- Li2BaSnSe4 (tetragonal): unit cell (experimental) a = 7.12 Å, c = 8.45 Å
- Pb2Cu2(SO4)(SeO3)(OH)4 (munakataite): unit cell (experimental) b = 5.666 Å
- Li2CO3: unit cell (experimental) a = 8.39 Å, b = 5 Å, c = 6.21 Å
- Si0.255V0.697Re0.048 (Pm-3n, A15): unit cell (experimental) a = 4.727 Å
- YB4 (P4/mbm, UB4 type, 298 K): unit cell (experimental) c = 4.018 Å
- Ba(Sc0.5Pa0.5)O3 (perovskite, (NH4)3FeF6 structure): unit cell (experimental) a = 8.549 Å
- KClO4 (cubic): unit cell (experimental) a = 7.515 Å
- Ag3Sb (dyscrasite): unit cell (experimental) a = 2.996 Å, b = 5.235 Å, c = 4.83 Å
- NaTlF4 (fluorite type): unit cell (experimental) a = 5.447 Å
- Ti2GaN (hexagonal): unit cell (experimental) a = 3.004 Å
- Cu2CdGeS4 (orthorhombic): unit cell (experimental) c = 6.299 Å
- CdFe2O4 (Fd-3m, spinel, 293 K): unit cell (experimental) a = 8.73 Å